LaZnPO is characterized by a bandgap of approximately 1.5 eV. What is the bandgap of AuZn3? It has none, as it is a metal.